Values from experiment

By experiment, one obtains for Mn (mean over range, 273 to 373 K) a heat capacity of 27 J/(mol K).
By experiment, one obtains for CaCl2(H2O)6 (solid) a heat capacity of 321 J/(mol K).
Measurements on Be (polycrystal, vacuum hot-pressed, hot extruded, 297 K) yield a heat capacity of 18 J/(mol K).
Measurements on (CdSO4)3(H2O)8 yield a heat capacity of 640 J/(mol K).
By experiment, one obtains for Au (fcc) a heat capacity of 26 J/(mol K).
By experiment, one obtains for PuO1.5 (hexagonal, 298 K) a heat capacity of 58 J/(mol K).
By experiment, one obtains for Mg2SiO4 (forsterite, presumably 298 K) a heat capacity of 118 J/(mol K).
Measurements on P (yellow, 293 K) yield a heat capacity of 25 J/(mol K).
Measurements on Co2TiO4 (298 K) yield a heat capacity of 160 J/(mol K).
By experiment, one obtains for Sm2O3 (298.15 K) a heat capacity of 115 J/(mol K).
By experiment, one obtains for CoAsS (cobaltite, 288 to 372 K) a heat capacity of 67 J/(mol K).
Measurements on Na (mean over 0-100 C, 273 to 373 K) yield a heat capacity of 28 J/(mol K).